Experimental results

compound	density (measured) [g/cm³]
Cu2O (Pn-3m, cuprite, specific gravity of natural mineral)	6
Y3Al5O12 (Ia-3d, ceramic, garnet, Nd-doped laser ceramic)	4.55
Co (hexagonal, 523 K)	8.7565
MgCrO4(H2O)7	1.695
Rh	12.48
KHC2 (rhombic)	1.37
K2ZrF6 (Cmcm, orthorhombic)	3.58
Mg4Fe(OH)10Cl(H2O)3 (iowaite)	2.11